Values from experiment

| composition | density [g/cm³], experimental |
|---|---|
| Sb2Se3 (300 K) | 5.81 |
| Cu6.012Pd77.488Si16.5 (amorphous) | 10.48 |
| Cs4GeTe6 (monoclinic, X-ray density from lattice parameters) | 4.73 |
| Fe5(SO4)6(OH)2(H2O)20 (copiapite) | 2.1 |
| PbCrO4 (crocoite, monoclinic, given as specific gravity) | 6 |
| MnB2 | 5.3 |
| LiBH4 | 0.686 |
| AlB2 (theoretical density) | 3.17 |
| Cu | 8.913 |
| Th (ccp) | 11.72 |
| AmCl3 (hexagonal, 293 K) | 5.78 |
| Pr1.5Er1.5Si1.67Se7 (hexagonal, calculated from X-ray cell) | 6.2075 |
| Pd0.2Rh0.8Te2 (Pa-3, polycrystal, pyrite, prepared at 60 kbar, 1000 C) | 8.77 |
| Co2F6(H2O)2 (rhombohedral) | 2.19 |
| MgSeO4(H2O)6 (monoclinic, 298 K) | 1.928 |
| Zn (initial density of shock-compression samples) | 7.14 |